compound, source, Abbe number
BeF2 (amorphous), measured, 107
KCl (291 K), measured, 44
LiF, measured, 99
"Ca(PO3)2 (amorphous, glass, e-line Abbe number)", measured, 66
"Pb(PO3)2 (amorphous, glass, e-line Abbe number)", measured, 33